Sr2AlNbO6 (ceramic, microwave frequency) by measurement -> static permittivity 25
H2O (P63/mmc, ice Ih, 273.15 K) by measurement -> static permittivity 91
MgNb2O6 (Pbcn, ceramic, columbite, microwave frequency) by measurement -> static permittivity 21
Al2O3 (film, approximate) by measurement -> static permittivity 9
EuTiTaO6 (ceramic, microwave frequency) by measurement -> static permittivity 41
SiO2 (at 94 GHz, along a, 298 K) by measurement -> static permittivity 4.4
PbZn0.3033Nb0.6067Ti0.09O3 (rhombohedral perovskite, constant stress (free), poled along [001], along [001], 298 K) by measurement -> static permittivity 2200
SiC (P63mc, 4H, at 100 kHz-1 MHz, in the basal plane, 298 K) by measurement -> static permittivity 9.8
EuSe (Fm-3m, cubic) by measurement -> static permittivity 9.5
Ba4(Nd0.7Bi0.3)9.333Ti18O54 (ceramic, microwave frequency) by measurement -> static permittivity 103
AlSb (at microwave frequency) by measurement -> static permittivity 11
ZnS (300 K) by measurement -> static permittivity 8.9
ZrO2 (film, tetragonal) by measurement -> static permittivity 22
Ba6Nb4ZrO18 (ceramic, microwave) by measurement -> static permittivity 36
WO3 (amorphous, film, anodic oxide) by measurement -> static permittivity 23
InSe (hexagonal, in the basal plane) by measurement -> static permittivity 8.6